When MgO (periclase, mean over octahedral site, for Mg-O) is measured, the bond length is 2.1 Å. When CaCu3Ge4O12 (Im-3, CaCu3Mn4O12 type, for Ca-O) is measured, the bond length is 2.5 Å. Researchers measured RuP2 (loellingite, two of the six metal-anion bonds, for Ru-P, 298 K) and found that its bond length is 2.3 Å. Researchers measured Fe3P (amorphous, for Fe-P) and found that its bond length is 2.4 Å. When V5As2.74 (I4/mcm, W5Si3 type, shortest, for V-As) is measured, the bond length is 2.5 Å. Researchers measured Pb3Fe2WO9 (ceramic, local rhombohedral model, 2 of 6 W-O bonds, shortest, for W-O, 120 K) and found that its bond length is 1.9 Å. Researchers measured GaN (four-coordinate structure, for Ga-N) and found that its bond length is 1.9 Å. Researchers measured CO2 (Pa-3, for C-O) and found that its bond length is 1.1 Å. Researchers measured AmO2 (Fm-3m, fluorite, for Am-O) and found that its bond length is 2.3 Å. When Y3Al5O12 (Ia-3d, garnet, octahedral site, for Al-O) is measured, the bond length is 1.9 Å. Researchers measured Sn2OF2 (C2/m, shortest Sn-F, for Sn-F) and found that its bond length is 2.1 Å. When Na2AuBi (orthorhombic Na2AuBi type, shorter of two Na-Au distances, for Na-Au) is measured, the bond length is 3.4 Å. Researchers measured K8Nb7P7O39 (P-1, shortest at Nb5 site, average structure of modulated phase, for Nb-O, 293 K) and found that its bond length is 1.7 Å. Researchers measured USiO4 (I41/amd, coffinite, zircon type, shorter 4 of 8 bonds, for U-O) and found that its bond length is 2.3 Å. Researchers measured K2Re2Cl8(H2O)2 (for Re-Cl) and found that its bond length is 2.3 Å. When U (Im-3m, γ, bcc, for U-U, 1078 K) is measured, the bond length is 3 Å.